Measurements on In (at 800 nm) yield an extinction coefficient of 6.69.